Laboratory data

compound	diffusion prefactor D0 (lab-measured) [cm²/s]
Pd (fcc, dilute limit, higher of two temperature ranges, for H)	0.0029
Ti (polycrystal, β, higher-energy term of two, for Fe, 1173 to 1873 K)	2.7
Ni (interdiffusion, dilute Cu limit, for Cu, 1038 to 1339 K)	0.4
Li (Im-3m, bcc, for Li, 333 to 443 K)	0.39
Si (above 1000 C, for Ge)	2500
ZrSiO4 (zircon, for U)	16300
Co0.433Ni0.567 (polycrystal, contains 0.1-0.2 Mg, for Co)	0.52
GaP (F-43m, zincblende, for S)	3200
KF (polycrystal, pressed powder, for K, 853 to 1113 K)	2
Pd (infinite D dilution, for D, 213 to 343 K)	0.0017
Nb0.10Zr0.90 (polycrystal, for Nb, 1473 to 1773 K)	0.44
Ni (for Ni, 1423 to 1673 K)	3.36